composition & method & unit cell \\
\hline
Nb77.2Sn22.8 (Pm-3n, polycrystal, β-W structure (A15), hot-pressed and annealed; nominal composition inferred from lattice parameter, 298 K) & experiment & a = 5.29 Å \\
ZnO (film, sputtered on quartz, annealed at 400 C in N2 and 500 C in O2) & experiment & c = 5.21 Å \\
PrP5O14 (type I) & experiment & a = 13.08 Å, b = 9.04 Å, c = 8.79 Å \\
Cu20Sn6 (P-31m, hexagonal) & experiment & a = 7.32 Å, c = 7.85 Å \\
PrFe6.4Mn5.6 (I4/mmm, ThMn12 type) & experiment & a = 8.55 Å, c = 4.79 Å \\
Ca2AlFeO5 (brownmillerite) & experiment & a = 5.58 Å, b = 14.5 Å, c = 5.34 Å \\
Er2Si2O7 (monoclinic, P21/b, unique axis c, gamma 96 deg) & experiment & a = 4.68 Å, b = 5.56 Å, c = 10.79 Å \\
NiSeO4 (273 K) & experiment & a = 5.4 Å, b = 8.09 Å, c = 6.37 Å \\
Rb4C60 (I4/mmm, bct) & experiment & a = 11.96 Å, c = 11.02 Å \\
(NH4)2Co(SO4)2(H2O)6 (Tutton salt) & experiment & a = 9.2 Å, b = 12.56 Å, c = 6.24 Å \\
DyMnO3 (hexagonal) & experiment & a = 6.18 Å, c = 11.45 Å \\
TlTe (I4/mcm, W5Si3 derivative) & experiment & a = 12.95 Å, c = 6.18 Å \\
DyBe13 (Fm-3c, NaZn13 type) & experiment & a = 10.24 Å \\
Ce (Fm-3m, fcc, form stable from -10 to 730 C) & experiment & a = 5.16 Å \\
Pb1.57((UO2)10O6(OH)11)(H2O)11 (vandendriesscheite) & experiment & a = 14.12 Å, b = 41.48 Å, c = 14.53 Å \\
NaMnSi2O6 (namansilite) & experiment & a = 9.51 Å, b = 8.62 Å, c = 5.36 Å \\